Measured properties

Cd2UO5 (P21/c, shortest U-O bonds, for U-O) | experimental | bond length 1.9 Å